Si3N4 (amorphous, 1s, amorphous phase in W-Si-N film with 2.6 at.% Si, for N) was studied experimentally, and its core-level binding energy equals 397.6 eV. As measured, MnPS3 (2p3/2, C 1s at 285.0 eV, for S) is found to have a core-level binding energy of 162.4 eV. Fe (3p3/2, for Fe) was studied experimentally, and its core-level binding energy equals 52.7 eV. NdAsO4 (3d3/2, relative to vacuum level, for Nd) was studied experimentally, and its core-level binding energy equals 1012.6 eV. YPt5Al2 (anti-ZrNi2Al5 type, Al 2s, for Al) was studied experimentally, and its core-level binding energy equals 117.8 eV. As measured, Lu (5p3/2, for Lu) is found to have a core-level binding energy of 26.6 eV. Y (2s, for Y) was studied experimentally, and its core-level binding energy equals 2372.5 eV. As measured, MnO (2p3/2, for Mn) is found to have a core-level binding energy of 640.2 eV. Li (1s, relative to Fermi level, for Li) was studied experimentally, and its core-level binding energy equals 54.8 eV. As measured, Hf (O2, for Hf) is found to have a core-level binding energy of 38 eV. As measured, Ti (2p3/2, worn pin surface, for Ti) is found to have a core-level binding energy of 453.8 eV. CdTeO3 (powder, 3d5/2, for Te, 300 K) was studied experimentally, and its core-level binding energy equals 576 eV. As measured, Ga2O3 (film, β, 3s, for Ga) is found to have a core-level binding energy of 161.2 eV. As measured, TiS2 (amorphous, film, 2p3/2, for Ti) is found to have a core-level binding energy of 457.1 eV. Ni2O3 (2p3/2, for Ni) was studied experimentally, and its core-level binding energy equals 856 eV. As measured, NiO (Ni 2p3/2, for Ni) is found to have a core-level binding energy of 854.8 eV.